Reported measurements

## KBF4 (298 K)
Experimental results
formation enthalpy: -1887 kJ/mol

## K2S (298 K)
Experimental results
formation enthalpy: -367.8 kJ/mol

## ZnS (298 K)
Experimental results
formation enthalpy: -205.3 kJ/mol

## Na2TeO3
Experimental results
formation enthalpy: -1003 kJ/mol

## WO3 (nonstoichiometric compound, 298 K)
Experimental results
formation enthalpy: -836.8 kJ/mol

## RbClO4 (II)
Experimental results
formation enthalpy: -434.59 kJ/mol

## Sm2O3 (monoclinic, 298 K)
Experimental results
formation enthalpy: -1822.6 kJ/mol

## FeS (α, 298 K)
Experimental results
formation enthalpy: -100 kJ/mol

## Tl2O3 (cubic, 298 K)
Experimental results
formation enthalpy: -390.4 kJ/mol

## SiO2 (P42/mnm, stishovite)
Experimental results
formation enthalpy: -861 kJ/mol

## POBr3
Experimental results
formation enthalpy: -459 kJ/mol

## CdSe
Experimental results
formation enthalpy: -144.8 kJ/mol

## Mo4O11 (298 K)
Experimental results
formation enthalpy: -2809.3 kJ/mol

## Cu(ClO4)2(H2O)6 (monoclinic)
Experimental results
formation enthalpy: -1915 kJ/mol

## SiO2 (P42/mnm, stishovite, 298 K)
Experimental results
formation enthalpy: -860.7 kJ/mol

## TiN (298 K)
Experimental results
formation enthalpy: -336.6 kJ/mol

## ZrCl4 (298 K)
Experimental results
formation enthalpy: -982 kJ/mol

## Mn2SiO4 (298 K)
Experimental results
formation enthalpy: -1730.5 kJ/mol

## GaAs (298 K)
Experimental results
formation enthalpy: -81.2 kJ/mol

## SrO (cubic, 298 K)
Experimental results
formation enthalpy: -592 kJ/mol

## Ga2S3 (F-43m)
Experimental results
formation enthalpy: -510 kJ/mol

## TiC (298 K)
Experimental results
formation enthalpy: -183.7 kJ/mol

## MoO3 (Pnma, orthorhombic, 298 K)
Experimental results
formation enthalpy: -745 kJ/mol

## Li2NH (298 K)
Experimental results
formation enthalpy: -221 kJ/mol

## ZnTe
Experimental results
formation enthalpy: -125.6 kJ/mol

## ErCl3(H2O)6 (298 K)
Experimental results
formation enthalpy: -2877 kJ/mol

## UAlFe
Experimental results
formation enthalpy: -74.1 kJ/mol

## LaC2 (third-law value, 298 K)
Experimental results
formation enthalpy: -75 kJ/mol

## Ca2Mg5Si8O22(OH)2 (tremolite, 298.15 K)
Experimental results
formation enthalpy: -12303 kJ/mol

## LiOH (tetragonal, 298 K)
Experimental results
formation enthalpy: -487.2 kJ/mol

## CdO (298 K)
Experimental results
formation enthalpy: -270 kJ/mol

## S (monoclinic, 298 K)
Experimental results
formation enthalpy: 0.3 kJ/mol